CuCl by measurement -> refractive index 2.1
MgO (film, at 550 nm, substrate at 50 C during deposition) by measurement -> refractive index 1.7
PbCO3 (at 687 nm, cerussite, greatest principal value) by measurement -> refractive index 2.0613
Na2SO3 (at 589 nm, in the basal plane, 298 K) by measurement -> refractive index 1.565
PbF2 (at 1064 nm) by measurement -> refractive index 1.76
Si (Fd-3m, at 2600 nm, diamond) by measurement -> refractive index 3.4
CaZrSi2O7 (at 589 nm, gittinsite) by measurement -> refractive index 1.736
Mn9(OH)9(H2O)2(AsO3)(AsO4)2 (Pnma, at 589 nm, synadelphite, least principal value) by measurement -> refractive index 1.75
RbSc(SO4)2 (at 589 nm, least principal value) by measurement -> refractive index 1.549
NiSeO4(H2O)6 (at 434 nm, tetragonal, in the basal plane) by measurement -> refractive index 1.5539
ZnSiP2 (I-42d, at 900 nm, in the basal plane, 300 K) by measurement -> refractive index 3.06
LiB3O5 (Pna21, at 632.8 nm, middle principal value) by measurement -> refractive index 1.6014
CaTiSiO5 (at 589 nm, sphene, mean of the principal indices) by measurement -> refractive index 1.96
BaB2O4 (at 1060 nm, β, along c) by measurement -> refractive index 1.5425
BaTiO3 (in the basal plane) by measurement -> refractive index 2.488
SiO2 (at 589 nm, low-temperature tridymite, greatest principal value) by measurement -> refractive index 1.473
BeAl2O4 (at 750 nm, chrysoberyl, Cr-doped (alexandrite), along a) by measurement -> refractive index 1.7367
NH4H2PO4 by measurement -> refractive index 1.5
C (Fd-3m, at 600 nm, diamond, read from a plotted curve) by measurement -> refractive index 2.41
KAl2(AlSi3O10)(OH)2 (at 589 nm, muscovite, single value for anisotropic crystal) by measurement -> refractive index 1.59
CaHPO4 (P-1, at 589 nm, monetite, greatest principal value) by measurement -> refractive index 1.64
Mg2Al4O3(SiO3)5 (at 589 nm, greatest principal value) by measurement -> refractive index 1.541
CaSnSiO5 (at 589 nm, malayite, middle principal value) by measurement -> refractive index 1.784
K3Zr2H(Si3O9)2(H2O) (at 589 nm, paraumbite, single value for biaxial crystal) by measurement -> refractive index 1.601